| compound | reflectance [%], measured |
|---|---|
| Ag (at 460 nm) | 90 |
| Fe (Im-3m, at 250 nm, alpha, bcc) | 38 |
| Al (at 10000 nm, 25 deg incidence, bright metal surface, 298 K) | 98 |
| Ni11As8 (at 370 nm, maucherite, in air, unpolarised, mean over grains) | 43 |
| MnOOH (at 550 nm, manganite (γ), middle principal value) | 17 |
| Sb2S3 (at 600 nm, stibnite, minimum) | 31 |
| NaCl (at 620 nm) | 4.5 |
| Au (film, at 600 nm, normal incidence, mirror coating) | 92 |
| Ti3O5 (at 589 nm, anosovite, maximum over orientations, anisotropic) | 14 |
| Ni11As8 (at 400 nm, maucherite, in air, unpolarised, mean over grains) | 44 |
| Al0.7Ga0.3As (at 206.6 nm, pseudo-optical function, no surface overlayer correction) | 52 |
| PbSe (at 3875 nm) | 44 |
| Ag3CuS2 (I41/amd, at 580 nm, jalpaite, R1, lower of two polarised values) | 30 |
| Cd (at 10000 nm) | 98 |
| Pt (at 2000 nm, polished surface) | 81 |
| InSb (at 206.6 nm, derived from measured optical constants) | 57 |